Values from experiment

In the laboratory, ZnO (donor, for Al) shows a defect level below the conduction band of 52 meV.
In the laboratory, Si (donor, activation energy in Czochralski Si annealed at 460 C, for P) shows a defect level below the conduction band of 44 meV.